| formula | activation energy of diffusion [kJ/mol], experimental |
|---|---|
| Cr0.477Ni0.523 (polycrystal, for Cr, 1223 to 1473 K) | 284.2 |
| Mg (for Al) | 143 |
| Mo (for C) | 115 |
| Cd (for In, in the basal plane, 433 to 573 K) | 70.9 |
| Nb (0.2-4.3 at.% H, for H, 273 to 573 K) | 10.24 |
| Al (0.015 at% Be, for Be, 773 to 908 K) | 163.4 |
| Si (for Si) | 460 |
| SiO2 (amorphous, vitreous silica, molecular diffusion, D = D0 T exp(-Q/RT), for Ar) | 111 |
| Fe (Fm-3m, γ, for Ni) | 282.5 |
| Zr (Zr with 1.95% O, for O, 693 K) | 201 |
| Mo0.08Ni0.92 (polycrystal, for Mo, 1272 to 1673 K) | 229.9 |
| Ag2S (for Ag, 453 to 553 K) | 14.4 |
| Tl (hcp, for Tl, in the basal plane) | 95.8 |
| U0.78Zr0.22 (polycrystal, for Zr, 1173 to 1338 K) | 99.2 |
| Fe (Im-3m, bcc, tracer diffusivity in ferrite, for C) | 80 |
| Fe (Im-3m, bcc, paramagnetic state, for Fe) | 261.5 |